composition	activation energy of diffusion (experimental) [kcal/mol]
Ti0.75Mo0.25 (polycrystal, for U, 1173 to 1673 K)	69